Measured properties

composition	band gap (experimental) [eV]
Al2O3 (R-3c, α (corundum))	9.4
InSb (extrapolated to zero magnetic field, interband magneto-optical absorption, 298 K)	0.2
CrTe3 (monolayer, approximate, MBE-grown)	0.9
CuGaSe2 (listed with 7.7 K photoluminescence data)	1.7
ZrS2 (C6, indirect)	1.7
Na3Sb (film, hexagonal, photoconductivity)	1.1
PbS (Fm-3m, rock salt, direct, at zone edge along <111>, 290 K)	0.4
Cu3In5Se9 (photoconductivity maximum, 300 K)	1.1
AlAs (indirect, 298 K)	2.2
Al0.3Ga0.7As	1.8
CdTe (approximate)	1.4
PbS (Fm-3m, NaCl type)	0.4
Bi2S3 (approximate)	1.3
InAs (F-43m, zincblende)	0.3
Cs2ZnSn3Se8 (orthorhombic)	2.1
ZnS	3.6
CdSe (thermal gap from temperature dependence over 160-1500 K, n-type, resistivity and Hall effect)	1.9
EuSe (298 K)	1.8
Ag2S (monoclinic)	1.0
CuBr (F-43m, zinc blende, 298 K)	3.0
YP	1.0
RbI	6.4
AlN (approximate value)	6.1
Cu2ZnGeS4	1.9
Cu2PbGeS4 (trigonal)	1.6
GaAs (F-43m, zincblende)	1.4
CdTe (direct, 0 K)	1.6
Se (R-3, rhombohedral (Se6 rings))	1.9
ZnSb	0.5
Cd3P2 (tetragonal)	0.6
CuBr (F-43m)	3.1
In2O3 (Ia-3, bixbyite, direct)	2.9